By experiment, one obtains for Eu0.6Sn0.4Mo6S8Br0.1 (Chevrel) a superconducting temperature of 7.8 K.

By experiment, one obtains for La1.84Sr0.16CuO4 (polycrystal, approximate onset, quickly cooled from 1100 C, broad transition with zero resistivity only at 24 K) a superconducting temperature of 38 K.

By experiment, one obtains for B2LaRh3 (P6/mmm, hP6 (CaCu5 type)) a superconducting temperature of 2.82 K.

Measurements on Ga (orthorhombic) yield a superconducting temperature of 1.103 K.

By experiment, one obtains for Nb76Sn2.4Al19.2Ge2.4 (Pm-3n, Cr3Si type) a superconducting temperature of 16 K.

Measurements on Zn (film, quench-condensed thin film) yield a superconducting temperature of 1.52 K.

Measurements on Na0.3CoO2(H2O)1.3 (P63/mmc, approximate value) yield a superconducting temperature of 4 K.

Measurements on Pb (fcc) yield a superconducting temperature of 7.2 K.

By experiment, one obtains for YBa2Cu3O7 (oxygen deficiency below 0.2) a superconducting temperature of 90 K.

Measurements on Gd0.8Th0.2OFeAs (1111) yield a superconducting temperature of 56 K.

Measurements on Hg (solid, isotopic mass 203.4) yield a superconducting temperature of 4.146 K.

By experiment, one obtains for Cr (film, ion-beam sputtered film, highest value, not bulk) a superconducting temperature of 1.52 K.

By experiment, one obtains for La2CuO4 (bulk superconductivity after anneal at 773 K under 500 bar oxygen) a superconducting temperature of 37 K.

By experiment, one obtains for Pb0.98Bi0.02 (mean free path 26.5 nm) a superconducting temperature of 7.21 K.

Measurements on Tl2Ba2CaCu2O8 (layered perovskite type) yield a superconducting temperature of 110 K.

Measurements on YBa2Cu3O7 (123, orthorhombic) yield a superconducting temperature of 90 K.

By experiment, one obtains for AlSr2Ca3Cu4O11 (Al-1234, synthesised under high pressure) a superconducting temperature of 110 K.

By experiment, one obtains for B4ErIr4 (B4CeCo4 type) a superconducting temperature of 2.1 K.

Measurements on Tl2Ba2CuO6 (lower oxygen content, not overdoped) yield a superconducting temperature of 80 K.

By experiment, one obtains for Bi2Sr2CaCu2O8 (Bi2212, orthorhombic, maximum Tc of the compound) a superconducting temperature of 85 K.

By experiment, one obtains for C8K (stage 1 graphite intercalation compound) a superconducting temperature of 0.14 K.

Measurements on Bi2Sr2CaCu2O8 (Bi-2212, annealed in N2 at 500 C, oxygen deficient) yield a superconducting temperature of 89 K.

By experiment, one obtains for La1.8Sr0.2CuO4 (onset; oxygen-deficient, O4-δ) a superconducting temperature of 38 K.

By experiment, one obtains for Mo6Se8 (Chevrel phase) a superconducting temperature of 7.3 K.

By experiment, one obtains for YBa2Cu3O6.80 (powder) a superconducting temperature of 84 K.

By experiment, one obtains for Yb0.6Ca0.4(Ba0.8Sr0.2)2Cu3O6.714 (ceramic, orthorhombic 1-2-3 type, fully oxygenated) a superconducting temperature of 32 K.

Measurements on La1.85Sr0.15CuO4 (ceramic, midpoint of transition) yield a superconducting temperature of 32 K.

By experiment, one obtains for Nb3Bi (Pm-3n, A15) a superconducting temperature of 2.25 K.

By experiment, one obtains for Nb0.8Ru0.2H0.5 (fcc, approximate value) a superconducting temperature of 5.5 K.

Measurements on NbC0.97 (Fm-3m, B1, disordered) yield a superconducting temperature of 8 K.

Measurements on HoBa2Cu3O7 (orthorhombic YBa2Cu3O7 type, zero resistance, oxygen content 7-y) yield a superconducting temperature of 92.2 K.

By experiment, one obtains for AuSn4 (D1_c) a superconducting temperature of 2.38 K.